Laboratory data

formula, source, Curie temperature [K]
"Ba2Mg2Fe12O22 (Y-type hexaferrite, ferrimagnetic ordering; helical below 195 K)", measured, 553
"Sm0.35Pr0.15Sr0.5MnO3 (film, compressively strained film on LaAlO3)", measured, 165
Fe3Si (DO3), measured, 823
Co (fcc), measured, 1388